## Cu5DyS4 (hexagonal Cu5RTe4 type)
Experimental results
density: 5.32 g/cm³

## FeS (troilite, 298 K)
Experimental results
density: 4.83 g/cm³

## MnSO4(H2O)7 (mallardite, synthetic)
Experimental results
density: 1.846 g/cm³

## SnO2 (P42/mnm, cassiterite)
Experimental results
density: 7.02 g/cm³

## Zr0.85Ca0.15O1.85 (Fm-3m, fluorite, solid solution formed at 1600 C)
Experimental results
density: 5.477 g/cm³

## NaNH4HPO4(H2O)4
Experimental results
density: 1.574 g/cm³

## TiBr3 (293 K)
Experimental results
density: 4.24 g/cm³

## Fe3Si4O10(OH)2 (minnesotaite, specific gravity)
Experimental results
density: 3.01 g/cm³